Measured properties

Task: give the experimental result for TiO2.
Answer: melting point 1849 °C